formula, source, unit cell
"SiO2 (low cristobalite (α), tetragonal)", experimental, "a = 4.97 Å, c = 6.93 Å"
(NH4)2CuBr3 (K2CuCl3 type), experimental, "a = 13.1 Å, b = 14 Å, c = 4.4 Å"